Reported measurements

Experiment gives TiO2 (1273 K) a thermal conductivity of 3.35 W/(m K).
Experiments find that HfNiSn (F-43m, MgAgAs type, approximate value, 298 K) has a thermal conductivity of 7 W/(m K).
Experiment gives MgO (Fm-3m, NaCl type) a thermal conductivity of 40.6 W/(m K).
Experiment gives Al2O3 (ceramic, cutting tool ceramic) a thermal conductivity of 22.7 W/(m K).
Experiment gives CaLa18S28 (I-43d, ceramic, Th3P4 type, 90 La2S3:10 CaS composition, 300 K) a thermal conductivity of 1.7 W/(m K).
Experiment gives MgO (1273 K) a thermal conductivity of 7.11 W/(m K).
Experiment gives ZrO2 (film, cross-plane, 0.151-0.465 um film on sapphire) a thermal conductivity of 0.04 W/(m K).
Experiment gives Al6Si2O13 (mullite, along b, 298 K) a thermal conductivity of 5.2 W/(m K).